KCl (anion vacancy, enthalpy from diffusion studies, for Cl) | lab-measured | vacancy migration energy 0.9 eV
Pt (polycrystal, single vacancies, fast quenching from low temperature) | lab-measured | vacancy migration energy 1.5 eV